Bi12GeO20 (Eg = 3.25 eV) is a wide-gap material. With a band gap of 4.1 eV, Bi4Ge3O12 is a wide-gap material.